Experimental results

formula & method & Poisson's ratio \\
\hline
Mo (wrought, 298 K) & experiment & 0.32 \\
Pt (polycrystal, 99.99% pure, annealed) & experiment & 0.39 \\
AlN (P63mc, wurtzite) & experiment & 0.239 \\
BaTiO3 (ceramic, unpoled, hot-pressed, 298 K) & experiment & 0.36 \\